Values from experiment

By experiment, one obtains for Zn (approximate, 293 K) a density of 7100 kg/m³.

Measurements on Dy (293 K) yield a density of 8550 kg/m³.

By experiment, one obtains for MnAl2(Si2O6)(OH)4 (Ccce) a density of 3040 kg/m³.

Measurements on B4C (theoretical (crystal) density) yield a density of 2520 kg/m³.

Measurements on Rh yield a density of 12380 kg/m³.

Measurements on Au (average, cast-hammered, 298 K) yield a density of 19300 kg/m³.

By experiment, one obtains for Bi (333 K) a density of 9798 kg/m³.

Measurements on Ni (150 K) yield a density of 8940 kg/m³.

By experiment, one obtains for Ni0.51Ti0.49 (polycrystal) a density of 6500 kg/m³.

By experiment, one obtains for Nb2C (P63/mmc, Fe2N type) a density of 7800 kg/m³.

By experiment, one obtains for Si3N4 (amorphous, 298 K) a density of 2900 kg/m³.

By experiment, one obtains for Mg3Si2O5(OH)4 (C2/m, antigorite 2M1) a density of 2600 kg/m³.

By experiment, one obtains for Zn2SiO4 (R-3, willemite, 293 K) a density of 4250 kg/m³.

By experiment, one obtains for CdSe (hexagonal, 298 K) a density of 5684 kg/m³.

Measurements on Fe (Armco iron) yield a density of 7890 kg/m³.

By experiment, one obtains for YCrO3 (Pnma) a density of 5780 kg/m³.

By experiment, one obtains for ZrN a density of 7349 kg/m³.

Measurements on BaSO4 (barite) yield a density of 4490 kg/m³.

Measurements on Ti (800 K) yield a density of 4440 kg/m³.

Measurements on Ir (150 K) yield a density of 22560 kg/m³.

By experiment, one obtains for W (approximate) a density of 19320 kg/m³.

Measurements on SnO2 (P42/mnm, rutile, theoretical (fully dense) density) yield a density of 6980 kg/m³.

By experiment, one obtains for KAlSi2O6 (I41/a, leucite) a density of 2470 kg/m³.

By experiment, one obtains for Al2O3 (sapphire, 293 K) a density of 3975 kg/m³.

Measurements on Tb2Ti2O7 (Fd-3m) yield a density of 6700 kg/m³.

By experiment, one obtains for (Fe0.08Ca0.85Mn0.07)3Al2Si3O12 (garnet) a density of 3617 kg/m³.

By experiment, one obtains for As (R-3m, α, 293 K) a density of 5780 kg/m³.

By experiment, one obtains for Cu(NO3)2(H2O)6 (298 K) a density of 2070 kg/m³.

By experiment, one obtains for In (bct) a density of 7310 kg/m³.

By experiment, one obtains for BeO (Na-doped phosphor) a density of 3010 kg/m³.

Measurements on BeO (hexagonal) yield a density of 3008 kg/m³.

Measurements on Ca6Al2(SO4)3(OH)12(H2O)26 (P31c, ettringite) yield a density of 1775 kg/m³.